Values from experiment

When Hf (averaged over directions, 300 K) is measured, the linear thermal expansion coefficient is 6 10⁻⁶/K. Researchers measured Zn2SiO4 (R-3, willemite, along c, 100 K) and found that its linear thermal expansion coefficient is -0.82 10⁻⁶/K. Researchers measured KBr (100 K) and found that its linear thermal expansion coefficient is 29.3 10⁻⁶/K. Researchers measured Y3Fe5O12 (200 K) and found that its linear thermal expansion coefficient is 7 10⁻⁶/K. Researchers measured AlN (293 to 1273 K) and found that its linear thermal expansion coefficient is 5 10⁻⁶/K. When Sb (rhombohedral, along c, 293 K) is measured, the linear thermal expansion coefficient is 16.2 10⁻⁶/K. Researchers measured Bi (R-3m, A7, along c, 293 to 513 K) and found that its linear thermal expansion coefficient is 16.2 10⁻⁶/K. Researchers measured Nb0.99Zr0.01 (well-annealed alloy, provisional values, 1000 K) and found that its linear thermal expansion coefficient is 8.4 10⁻⁶/K. Researchers measured Mg (P63/mmc, hcp, in the basal plane, 293 K) and found that its linear thermal expansion coefficient is 25 10⁻⁶/K. When YbGa1.2Si0.8 (P6/mmm, powder, AlB2 type, along a, 100 to 300 K) is measured, the linear thermal expansion coefficient is 10 10⁻⁶/K. When Fe0.813Al0.187 (10 wt% Al, well-annealed, provisional value, 600 K) is measured, the linear thermal expansion coefficient is 13.3 10⁻⁶/K. When Al2O3 (ceramic, 99.7% alumina, bulk density 3.88 g/cm3, 293 to 1093 K) is measured, the linear thermal expansion coefficient is 8.3 10⁻⁶/K.